Values from experiment

Sn2P2S6 (d111, 298 K) | measured | piezoelectric coefficient d11 244 pC/N
La3Ta0.5Ga5.3Al0.2O14 (P321, langasite type, 298 K) | measured | piezoelectric coefficient d11 6.6 pC/N
Ca3TaAl3Si2O14 (P321, langasite type, 298 K) | measured | piezoelectric coefficient d11 4.3 pC/N